Experiment gives CaO (Fm-3m, rocksalt) an elastic constant C11 of 224 GPa.

Experiments find that Zn has an elastic constant C11 of 163.5 GPa.

Experiment gives Sn (white, 300 K) an elastic constant C11 of 72.3 GPa.

Experiments find that CoO (cubic, 298 K) has an elastic constant C11 of 261.23 GPa.

Experiments find that Sn (alpha) has an elastic constant C11 of 69 GPa.

Experiments find that CeB6 (Pm-3m, CsCl-type) has an elastic constant C11 of 508 GPa.

Experiments find that Y3Fe5O12 has an elastic constant C11 of 269 GPa.

Experiment gives CsAl(SeO4)2(H2O)12 (alum) an elastic constant C11 of 26.08 GPa.